Cr2O3 (catalyst support, p-type) by measurement -> work function 5.8 eV
C (graphite) by measurement -> work function 4.81 eV
LaB6 ((111) face, 298 K) by measurement -> work function 3.3 eV
AgBr (Fm-3m, NaCl type) by measurement -> work function 4.3 eV
Ta (Richardson plot value, 1200 to 2000 K) by measurement -> work function 4.19 eV
Te (film, 1000 A thick film, in 0.1 Torr Ar, relative to W at 4.52 eV) by measurement -> work function 4.76 eV
PdC0.2 (polycrystal) by measurement -> work function 4.5 eV
Mo (polycrystal, bcc, mean of 6 values) by measurement -> work function 4.3 eV
Ag ((100) face) by measurement -> work function 4.2 eV
W by measurement -> work function 4.5 eV
W ((100) face) by measurement -> work function 4.67 eV
Ag (1230 K) by measurement -> work function 4.32 eV
TiB2 by measurement -> work function 4.19 eV
Ta by measurement -> work function 4.04 eV
Sn (average of widely scattered measurements) by measurement -> work function 4.11 eV
Mo (Im-3m, (100) face, bcc) by measurement -> work function 4.35 eV